Values from experiment

formula & method & refractive index \\
\hline
(UO2)3(AsO4)2(H2O)12 (at 589 nm, troegerite, single listed index) & experiment & 1.6 \\